## GdFe10Cr2 (I4/mmm, ThMn12 type, 293 K)
Experimental results
saturation moment per atom: 0.869 μB